Laboratory data

Researchers measured Ni and found that its saturation magnetostriction is -28 10⁻⁶.